Values from experiment

- CaCO3 (R-3c, calcite): density (measured) 2.715 g/cm³
- Ir(NH3)5(NO3)3 (291 K): density (measured) 2.515 g/cm³
- Pb(Yb0.5Ta0.5)O3 (perovskite-type): density (measured) 10.184 g/cm³
- Hg(NH3)2Cl2 (cubic): density (measured) 3.77 g/cm³
- C (Fd-3m, diamond, average specific gravity): density (measured) 3.52 g/cm³
- Sb2S3 (Pnma, stibnite, calculated from X-ray cell): density (measured) 4.625 g/cm³
- Al2SiO5 (sillimanite, specific gravity of natural mineral): density (measured) 3.2 g/cm³
- CaSO4 (anhydrite, pigment, from specific gravity): density (measured) 2.93 g/cm³